Measured properties

Measurements on Ga2Se3 (F-43m, B3) yield a unit cell of a = 5.446 Å.
By experiment, one obtains for Eu2RuH6 (powder, Sr2RuH6 type) a unit cell of a = 7.566 Å.
By experiment, one obtains for LaFe2Ga8 (CeFe2Al8 type) a unit cell of a = 12.546 Å, b = 14.365 Å, c = 4.1 Å.
By experiment, one obtains for Pd2SnCu (cabriite) a unit cell of a = 7.88 Å, b = 7.88 Å, c = 3.94 Å.
By experiment, one obtains for Ca6Si3O11(OH)2 (dellaite, synthetic, triclinic) a unit cell of a = 6.815 Å, b = 6.934 Å, c = 12.882 Å.
By experiment, one obtains for Zr2Sb (hexagonal) a unit cell of a = 8.417 Å, c = 5.611 Å.
By experiment, one obtains for LaPO4(H2O)0.5 (P6222, hexagonal) a unit cell of a = 7.081 Å, c = 6.468 Å.
By experiment, one obtains for Y(OH)3 (hexagonal) a unit cell of a = 6.25 Å, c = 3.53 Å.
Measurements on Gd2Br2C2 yield a unit cell of a = 7.025 Å, b = 3.836 Å, c = 9.868 Å.
By experiment, one obtains for K6Sn4(SO4)6Cl2 (P63, apatite) a unit cell of c = 7.54 Å.
By experiment, one obtains for CaKP3O9 a unit cell of a = 7.316 Å, b = 12.44 Å, c = 9.955 Å.
By experiment, one obtains for Tm5Co4Ge10 (P4/mbm, Sc5Co4Si10 type) a unit cell of a = 12.622 Å, c = 4.139 Å.